Measured properties

compound, source, superconducting temperature [K]
"Mo2C (β, hexagonal)", measured, 2.78